Experimental results

Zn (298 K) by measurement -> resistivity 6 μΩ cm